Experimental results

In the laboratory, Rb shows a work function of 2.05 eV. According to lab measurements, Ni ((111) face, clean surface) has a work function of 5.36 eV. According to lab measurements, W (Im-3m, (310) face, bcc) has a work function of 4.35 eV. In the laboratory, Re shows a work function of 4.8 eV. In the laboratory, Al (fcc) shows a work function of 4.08 eV. In the laboratory, Dy shows a work function of 3.3 eV. In the laboratory, Ho (P63/mmc, A3 (hexagonal)) shows a work function of 3.09 eV. According to lab measurements, Ag ((100) face) has a work function of 4.38 eV. According to lab measurements, Th (polycrystal, preferred literature value) has a work function of 3.7 eV. In the laboratory, Zr0.91O0.09 (β, O solid solution in β-Zr, 9 at.% O, 2043 K) shows a work function of 3.4 eV. According to lab measurements, Au has a work function of 5.48 eV. In the laboratory, CaO shows a work function of 1.9 eV.